{"formula": "MgSiO3 (at 589 nm, clinoenstatite)", "source": "measured", "birefringence": 0.009}
{"formula": "Rb2Cu(SO4)2(H2O)6 (at 589 nm, monoclinic Tutton's salt)", "source": "measured", "birefringence": 0.015}
{"formula": "BaSO4 (Pnma, at 589 nm, barytes, approximate, natural mineral)", "source": "measured", "birefringence": 0.012}
{"formula": "SiO2 (quartz, amethyst)", "source": "measured", "birefringence": 0.009}